Table 5. Band gap of some solids
Material	$E_g$ (eV)
Ga2S3	2.84
Na2Ga2GeS6	3.29
ZnSc2S4	2.1
AgPbSbS3	1.5